According to lab measurements, Mo0.682Re0.318 (polycrystal, bcc, vacuum melted, 293 K) has a shear modulus of 132 GPa.
In the laboratory, Ti (P63/mmc, α, hexagonal close-packed, 298 K) shows a shear modulus of 43.5 GPa.
According to lab measurements, W (approximate, depends on sample preparation) has a shear modulus of 148 GPa.
According to lab measurements, Al5BO9 (ceramic, 99% dense) has a shear modulus of 85 GPa.
According to lab measurements, NaCl (treated as isotropic solid) has a shear modulus of 14.8 GPa.
According to lab measurements, Fe (bcc) has a shear modulus of 81.5 GPa.
According to lab measurements, Cu (along [100]) has a shear modulus of 75.46 GPa.
According to lab measurements, Al (fcc) has a shear modulus of 26.2 GPa.